[measured] Ti (polycrystal, α' martensite (hexagonal), commercially pure, as-cast): Vickers hardness = 234.22 kgf/mm²
[measured] TaN (Fm-3m, B1 (NaCl)): Vickers hardness = 3200 kgf/mm²
[measured] SiO (amorphous, film, 300 K): Vickers hardness = 300 kgf/mm²
[measured] SnSb (stistaite, average of 103-127): Vickers hardness = 115 kgf/mm²